Measurements on MgF2 (at 213.86 nm, in the basal plane, 292.65 K) yield a refractive index of 1.4157.

By experiment, one obtains for KTa0.65Nb0.35O3 (at 550 nm, along c) a refractive index of 2.312.

By experiment, one obtains for ZnS (at 4000 nm, CVD material, 298 K) a refractive index of 2.252.

By experiment, one obtains for CsBr (at 400 nm) a refractive index of 1.7352.

By experiment, one obtains for KAlSi3O8 (at 589 nm, microcline, least principal value) a refractive index of 1.5186.

By experiment, one obtains for PuF3 (at 589 nm, along c) a refractive index of 1.685.

By experiment, one obtains for Mg3(BO3)2 (at 589 nm, kotoite, natural, Hol Kol, middle principal value) a refractive index of 1.653.

Measurements on AgGaS2 (at 1060 nm, in the basal plane) yield a refractive index of 2.46.

Measurements on AlN (at 589 nm, hexagonal) yield a refractive index of 2.2.

Measurements on Mn3B2O6 (Pnnm, at 589 nm, jimboite, middle principal value) yield a refractive index of 1.794.

Measurements on SiO2 (amorphous, silica glass, visible light) yield a refractive index of 1.458.

By experiment, one obtains for ZrO2 (film, at 1060 nm, reactively sputtered film) a refractive index of 2.2.

By experiment, one obtains for NaAlSiO4 (at 589 nm, low carnegieite, triclinic, greatest principal value) a refractive index of 1.514.

Measurements on MgSO4(H2O) (at 589 nm, kieserite, anisotropic crystal) yield a refractive index of 1.53.

By experiment, one obtains for Fe2.121Ca0.75Mn0.081Mg0.048Al2(SiO4)3 (Ia-3d, at 589 nm, garnet (almandine), natural lunar grain) a refractive index of 1.81.

By experiment, one obtains for MgF2 (at 1000 nm, Kodak Irtran 1) a refractive index of 1.378.

By experiment, one obtains for CaZn(SiO3)2 (at 589 nm, middle principal value) a refractive index of 1.69.

By experiment, one obtains for LiFePO4 (at 589 nm, triphylite, middle principal value) a refractive index of 1.7.

By experiment, one obtains for GaSb (at 1823 nm, at the band gap energy) a refractive index of 3.82.

By experiment, one obtains for Mg3(AsO4)2(H2O)8 (at 589 nm, least principal value) a refractive index of 1.563.

By experiment, one obtains for NaAlGe3O8 (at 589 nm, feldspar, least principal value) a refractive index of 1.606.

By experiment, one obtains for GeTe (amorphous, film, zero-frequency limit, electronic part only, 298 K) a refractive index of 3.76.

By experiment, one obtains for PbMoO4 (at 633 nm, in the basal plane) a refractive index of 2.38.

Measurements on BaAl2(CO3)2(OH)4(H2O) (Pnma, at 589 nm, dresserite, greatest principal value) yield a refractive index of 1.601.